Values from experiment

Researchers measured PbTe (valence band edge, single ellipsoid, units of m0, longitudinal) and found that its hole mass is 0.31 m_e.
Researchers measured GaSb (F-43m, zincblende, 298 K) and found that its hole mass is 0.44 m_e.
When C (Fd-3m, diamond, approximate) is measured, the hole mass is 0.7 m_e.
Researchers measured PbSe (low temperature, longitudinal) and found that its hole mass is 0.078 m_e.